Q: What density has been measured for Al (conductor-grade wire)?
A: 2.7 g/cm³.

Q: What density has been measured for Eu2O3 (Ia-3, cubic D5_3)?
A: 7.42 g/cm³.

Task: give the experimental result for Bi2Sr2CaCu2O8 (Fmmm, O2 annealed, oxygen content 8+δ).
Answer: density 6.54 g/cm³

Q: What density has been measured for ZrB2?
A: 6.09 g/cm³.

Q: What density has been measured for Al2(SO4)3(H2O)18?
A: 1.65 g/cm³.

Q: What density has been measured for Cu2V2O7 (Fddd, α (blossite), calculated from X-ray cell)?
A: 4.051 g/cm³.

Q: What density has been measured for NaMn(H2O)2(BP2O8)(H2O) (hexagonal, calculated from X-ray cell)?
A: 2.57 g/cm³.

Q: What density has been measured for YLiF4 (I41/a, tetragonal, undoped)?
A: 3.99 g/cm³.

Q: What density has been measured for Cs2HgSn3S8 (orthorhombic, from X-ray cell)?
A: 4.231 g/cm³.

Task: give the experimental result for Pb4(SO4)(CO3)2(OH)2 (P21/c, leadhillite).
Answer: density 6.55 g/cm³

Q: What density has been measured for TiO2 (Pbca, brookite, specific gravity)?
A: 4.085 g/cm³.

Q: What density has been measured for S (Pnnm, cyclododecasulfur (S12), orthorhombic)?
A: 2.02 g/cm³.

Q: What density has been measured for Ag3AsS3 (R3c, proustite)?
A: 5.57 g/cm³.

Task: give the experimental result for Al2O3 (R-3c, corundum, ruby (Cr-doped), specific gravity).
Answer: density 4 g/cm³

Q: What density has been measured for ThGe (Fm-3m, NaCl type)?
A: 9.17 g/cm³.

Q: What density has been measured for U5O13 (orthorhombic)?
A: 8.38 g/cm³.